composition & method & band gap [eV] \\
\hline
CdTe (direct, 300 K) & experiment & 1.5 \\
CdSb (298 K) & experiment & 0.5 \\
ZnTe (direct, mainly room-temperature values) & experiment & 2.2 \\
CdTe (F-43m, zincblende, direct, 298 K) & experiment & 1.5 \\
Cs3Sb (cubic) & experiment & 1.6 \\
InSe (layered, indirect) & experiment & 1.3 \\
In2O3 (Ia-3, bixbyite, ARPES) & experiment & 2.6 \\
GaN (film, hexagonal, direct, on sapphire, photoreflectance, 298 K) & experiment & 3.4 \\
GaP (indirect, extrapolated to 0 K, 0 K) & experiment & 2.3 \\
ZnO (film, sputtered transparent conducting film) & experiment & 3.3 \\
Ga0.43In0.57As (layer lattice-matched to InP) & experiment & 0.7 \\
Cd3P2 (tetragonal, low temperature, from Kane-model analysis, optical measurements) & experiment & 0.6 \\
ZnTe (300 K) & experiment & 2.2 \\
CuAlS2 (direct) & experiment & 3.6 \\
K2Hg3Ge2S8 (α, orthorhombic) & experiment & 2.6 \\
GaSb (direct) & experiment & 0.8 \\